- Th2Fe14B (effective K1, 298 K): magnetic anisotropy constant (lab-measured) 1.3 MJ/m³
- Mg0.76Mn0.54Fe1.7O4 (88 K): magnetic anisotropy constant (lab-measured) -0.026 MJ/m³
- Fe2O3 (γ (maghemite), 298 K): magnetic anisotropy constant (lab-measured) -0.00464 MJ/m³
- Fe0.25Co0.25Ni0.50 (Fm-3m, fcc, K1; alloy percentages not stated as at.% or wt.%, 295 K): magnetic anisotropy constant (lab-measured) 0.00035 MJ/m³
- YFe11Ti (I4/mmm, ThMn12 type): magnetic anisotropy constant (lab-measured) 0.89 MJ/m³
- Mn0.53Mg0.75Co0.076Fe1.71O4.04 (298 K): magnetic anisotropy constant (lab-measured) -0.0007 MJ/m³
- Fe0.15Co0.25Ni0.6 (653 K): magnetic anisotropy constant (lab-measured) -0.0003 MJ/m³
- Fe3O4 (Fd-3m, magnetite, 298 K): magnetic anisotropy constant (lab-measured) -0.012 MJ/m³
- BaFe18O27 (P63/mmc, W-type hexaferrite, K1, 77 K): magnetic anisotropy constant (lab-measured) 0.43 MJ/m³
- Sr0.806La0.236Fe11.902O19 (P63/mmc, ceramic, M-type): magnetic anisotropy constant (lab-measured) 0.345 MJ/m³
- Sm0.38Y2.62Ga1.15Fe3.85O12 (film, garnet, uniaxial anisotropy of bubble film): magnetic anisotropy constant (lab-measured) 0.0015 MJ/m³
- Co0.2Ni0.8 (293 K): magnetic anisotropy constant (lab-measured) -0.0004 MJ/m³
- Fe3O4 (K1, typical value): magnetic anisotropy constant (lab-measured) -0.012 MJ/m³
- Ba3Zn2Fe24O41 (Z-type hexaferrite, 293 K): magnetic anisotropy constant (lab-measured) 0.06 MJ/m³
- Gd2Co17 (uniaxial K1): magnetic anisotropy constant (lab-measured) -0.5 MJ/m³
- Ni2MnGa (14M martensite, between c and a axes, nominal composition): magnetic anisotropy constant (lab-measured) 0.16 MJ/m³
- Fe (473 K): magnetic anisotropy constant (lab-measured) 0.03 MJ/m³
- Mn0.8Fe2.2O4 (290 K): magnetic anisotropy constant (lab-measured) -0.0005 MJ/m³
- Fe (cubic, K1, 298 K): magnetic anisotropy constant (lab-measured) 0.048 MJ/m³
- Nd2YScFe4O12 (garnet, K1, in 2.2 T field, strongly field dependent, 77 K): magnetic anisotropy constant (lab-measured) -0.055 MJ/m³
- MnFe2O4 (Fd-3m, spinel, K1, 290 K): magnetic anisotropy constant (lab-measured) -0.00407 MJ/m³
- Co81Cr19 (P63/mmc, film, hcp, 200 nm thick film, 298 K): magnetic anisotropy constant (lab-measured) 0.131 MJ/m³
- Gd21Co79 (amorphous, film, uniaxial anisotropy constant Ku): magnetic anisotropy constant (lab-measured) 0.01 MJ/m³
- SmCo2Fe2B (K1, 77 K): magnetic anisotropy constant (lab-measured) 24.2 MJ/m³
- Fe2.39Ti0.61O4 (titanomagnetite, spinel, K1', includes magnetoelastic part, 298 K): magnetic anisotropy constant (lab-measured) 0.00202 MJ/m³
- MgFe2O4 (spinel): magnetic anisotropy constant (lab-measured) -0.0035 MJ/m³
- MnTi0.15Fe1.85O4 (4.2 K): magnetic anisotropy constant (lab-measured) 0.101 MJ/m³
- Mn0.50Zn0.12Fe2.38O4 (293 K): magnetic anisotropy constant (lab-measured) -0.0002 MJ/m³
- BaCo0.5Fe17.5O27 (hexagonal, K1, 298 K): magnetic anisotropy constant (lab-measured) 0.238 MJ/m³
- FePt (P4/mmm, film, L1_0, K1, chemical order 0.8-0.9, on MgO single-crystal substrate): magnetic anisotropy constant (lab-measured) 4 MJ/m³
- Co (K1, with K2 term, 298 K): magnetic anisotropy constant (lab-measured) 0.398 MJ/m³
- Y3Fe5O12 (K1, doped with 0.17 wt% Ru and 0.13 wt% Zn, 77 K): magnetic anisotropy constant (lab-measured) 0.03 MJ/m³